Measurements on ZnCr2O4 (Fd-3m, at 546 nm, zincochromite, spinel) yield a reflectance of 12 %. By experiment, one obtains for W (at 400 nm) a reflectance of 47 %. Measurements on Bi2Te2S (at 586 nm, tetradymite, natural mineral, mean over grains and orientations) yield a reflectance of 54 %. By experiment, one obtains for Zr (at 650 nm, 1298 K) a reflectance of 51 %. By experiment, one obtains for Al (at 281.8 nm) a reflectance of 92 %. By experiment, one obtains for Cu12As4S13 (at 470 nm, tennantite) a reflectance of 32 %. By experiment, one obtains for Zn (at 9380 nm) a reflectance of 98 %. By experiment, one obtains for FeAs2 (Pnnm, at 546 nm, löllingite, R2 polarisation, in air) a reflectance of 56 %.